Experimental results

| formula | density [g/cm³], experimental |
|---|---|
| Li2TiO3 (ceramic, β, biphasic sample, nominal 50 mol% Li2TiO3 in Li4SiO4) | 3.412 |